Measured properties

composition, source, unit cell
"SiC (α, wurtzite)", experimental, a = 3.08 Å